{"formula": "Fe0.748Al0.252", "source": "lab-measured", "saturation magnetostriction [10⁻⁶]": 40}
{"formula": "Fe78Si9B13 (amorphous, 25 um thick)", "source": "lab-measured", "saturation magnetostriction [10⁻⁶]": 27}
{"formula": "NiFe2O4 (along [100])", "source": "lab-measured", "saturation magnetostriction [10⁻⁶]": -42}
{"formula": "Ni87.9Co0.5Mn11.4 (polycrystal, slowly cooled, ordered, 90 K)", "source": "lab-measured", "saturation magnetostriction [10⁻⁶]": -14}
{"formula": "TbAl2 (Fd-3m, cubic Laves, along [111], 0 K)", "source": "lab-measured", "saturation magnetostriction [10⁻⁶]": -3000}
{"formula": "Li0.5Fe2.5O4 (inverse spinel, ordered, along [111], 77 K)", "source": "lab-measured", "saturation magnetostriction [10⁻⁶]": 8}
{"formula": "Fe0.45Ni0.55 (fcc, 56 wt% Ni, along [100])", "source": "lab-measured", "saturation magnetostriction [10⁻⁶]": 25}
{"formula": "Mn0.40Fe2.60O4 (along [100], 173 K)", "source": "lab-measured", "saturation magnetostriction [10⁻⁶]": -4}
{"formula": "Fe3O4 (ceramic, magnetite, pressed powder annealed at 900 C)", "source": "lab-measured", "saturation magnetostriction [10⁻⁶]": 32}
{"formula": "Gd3Fe5O12 (Ia-3d, garnet, along [111], 196 K)", "source": "lab-measured", "saturation magnetostriction [10⁻⁶]": -4.5}
{"formula": "CoFe2O4 (film, epitaxial film, along [001])", "source": "lab-measured", "saturation magnetostriction [10⁻⁶]": -188}
{"formula": "Fe (Im-3m, polycrystal, bcc (α), 298 K)", "source": "lab-measured", "saturation magnetostriction [10⁻⁶]": -7}
{"formula": "Fe0.938Si0.062 (Fe-3.2 wt% Si, grain-oriented, along [100])", "source": "lab-measured", "saturation magnetostriction [10⁻⁶]": 23}
{"formula": "Fe2.44Ti0.56O4 (titanomagnetite, along [111], 290 K)", "source": "lab-measured", "saturation magnetostriction [10⁻⁶]": 92}
{"formula": "Ni85.1Co0.5Fe10.1W3.9 (polycrystal, 290 K)", "source": "lab-measured", "saturation magnetostriction [10⁻⁶]": -2.2}
{"formula": "Ni0.65Fe0.15Co0.20 (film, approximate value)", "source": "lab-measured", "saturation magnetostriction [10⁻⁶]": 0.4}
{"formula": "CoFe2O4 (along [111], 298 K)", "source": "lab-measured", "saturation magnetostriction [10⁻⁶]": 120}
{"formula": "Ni0.745Fe0.255 (furnace cooled, more nearly disordered, along [100], 298 K)", "source": "lab-measured", "saturation magnetostriction [10⁻⁶]": 16}
{"formula": "FeCo (Im-3m, bcc, along [111])", "source": "lab-measured", "saturation magnetostriction [10⁻⁶]": 25}